Reported measurements

- Yb (sublimation enthalpy at 25 C, 298 K): cohesive energy (measured) 160.06 kJ/mol
- Si (heat of atomization at 25 C, 298 K): cohesive energy (measured) 439 kJ/mol
- Re (P63/mmc, hcp): cohesive energy (measured) 782.93 kJ/mol
- Ac (standard enthalpy of atomisation, 298 K): cohesive energy (measured) 405.9 kJ/mol
- La (enthalpy of atomization at 298 K, 298 K): cohesive energy (measured) 417 kJ/mol
- Cd (heat of atomisation): cohesive energy (measured) 112 kJ/mol
- Tm (standard enthalpy of atomisation from the element's standard state, not 0 K energy): cohesive energy (measured) 232 kJ/mol
- V: cohesive energy (measured) 510 kJ/mol
- P (atomization enthalpy at 0 K, 0 K): cohesive energy (measured) 331 kJ/mol
- Ce (enthalpy of atomisation at 298 K, 298 K): cohesive energy (measured) 420.1 kJ/mol
- Sr (standard enthalpy of atomization at 25 C, most stable form, 298 K): cohesive energy (measured) 163.6 kJ/mol
- Cu (atomization enthalpy of standard state, 298 K): cohesive energy (measured) 337.6 kJ/mol
- Ga (atomisation enthalpy): cohesive energy (measured) 277 kJ/mol
- P (enthalpy of atomization at 298 K, 298 K): cohesive energy (measured) 314.6 kJ/mol
- Pd (enthalpy of atomization at room temperature, 298 K): cohesive energy (measured) 377 kJ/mol
- Ru (standard enthalpy of atomization): cohesive energy (measured) 652 kJ/mol